Task: give the experimental result for LiNbO3 (at 1058 nm, d31, stoichiometric melt, Li/Nb = 1.000).
Answer: second-harmonic coefficient -4.6 pm/V

Task: give the experimental result for LiB3O5 (d23, twofold axis along x2, magnitude; sign opposite to d21).
Answer: second-harmonic coefficient 0.85 pm/V

Task: give the experimental result for ZnTe (at 10600 nm, cubic, class -43m, d14).
Answer: second-harmonic coefficient 92 pm/V

Q: What second-harmonic coefficient has been measured for NaNO2 (at 1064 nm, orthorhombic, d24)?
A: 1.8 pm/V.

Q: What second-harmonic coefficient has been measured for NH4H2PO4 (at 1058.2 nm, tetragonal, d36)?
A: 0.56 pm/V.

Q: What second-harmonic coefficient has been measured for LiB3O5 (at 1060 nm, d31, 298 K)?
A: -0.67 pm/V.

Q: What second-harmonic coefficient has been measured for LiNbO3 (at 1313 nm, d31, congruent composition)?
A: 3.2 pm/V.

Q: What second-harmonic coefficient has been measured for LiNbO3 (at 1064 nm, trigonal, d31, 5% Mg-doped)?
A: 4.7 pm/V.